- GeO2 (hexagonal, quartz type, along c): refractive index (experimental) 1.735
- Mn3B7O13Cl (at 589 nm, chambersite, orthorhombic): refractive index (experimental) 1.737
- PbTe (infrared): refractive index (experimental) 5.7
- SiO2 (amorphous, bulk silica): refractive index (experimental) 1.46
- LiNb0.08Ta0.92O3 (at 850 nm, in the basal plane, 293 K): refractive index (experimental) 2.1598
- GaAs (polycrystal, at 2070 nm, Se- or Te-doped, n~1e18 cm-3, 87 K): refractive index (experimental) 3.27
- Ca5(BO3)2SiO4 (at 589 nm, greatest principal value): refractive index (experimental) 1.69
- Pb2Cu(AsO4)(CrO4)(OH) (P21/c, at 589 nm, fornacite, greatest principal value): refractive index (experimental) 2.24
- Na2Fe(SO4)2(H2O)4 (at 589 nm, middle principal value): refractive index (experimental) 1.5
- SrSiO3 (at 589 nm, monoclinic, smaller of two listed indices): refractive index (experimental) 1.599
- RbMnCl3 (at 589 nm, least principal value): refractive index (experimental) 1.696
- MnAl2O4 (at 589 nm, galaxite): refractive index (experimental) 1.848
- CaMoO4 (I41/a, at 667 nm, powellite, artificial, along c): refractive index (experimental) 1.967
- Ag (film, at 200 nm, thin film deposited in vacuum): refractive index (experimental) 1.13
- Ti (at 484 nm, 298 K): refractive index (experimental) 1.81
- BaTiO3 (at 633 nm, in the basal plane): refractive index (experimental) 2.41
- SiO2 (amorphous, at 336845 nm, fused silica, at 890 GHz): refractive index (experimental) 1.935
- BN (h-BN, in the visible, in the basal plane): refractive index (experimental) 2.13
- CaMgSi2O6 (C2/c, at 589 nm, diopside, mean over optical directions): refractive index (experimental) 1.683
- NH4H2PO4 (at 577.9 nm, tetragonal, in the basal plane, 298 K): refractive index (experimental) 1.5246
- Na2Al2Si3O10(H2O)2 (at 589 nm, natrolite, greatest principal value): refractive index (experimental) 1.4887
- Ca2Mg5Si8O22(OH)2 (at 589 nm, tremolite, mean index): refractive index (experimental) 1.61
- ThO2 (film, at 2000 nm, e-beam evaporated): refractive index (experimental) 1.75
- C (Fd-3m, at 589 nm, diamond, 298 K): refractive index (experimental) 2.418
- MgF2 (polycrystal, at 3300 nm, hot-pressed, microcrystalline): refractive index (experimental) 1.34
- MgF2 (P42/mnm, at 589 nm, sellaite, in the basal plane): refractive index (experimental) 1.379
- Y2SiO5 (at 589 nm, monoclinic, Nd-doped gem, least principal value): refractive index (experimental) 1.785
- GaP (at 1000 nm, 298 K): refractive index (experimental) 3.12
- FeSiO3 (at 589 nm, middle principal value): refractive index (experimental) 1.7691
- CdSe (P63mc, at 10600 nm, wurtzite, in the basal plane): refractive index (experimental) 2.43
- Na3H(SO4)2 (at 589 nm, least principal value): refractive index (experimental) 1.459
- Cr2O3 (film, at 700 nm): refractive index (experimental) 2.24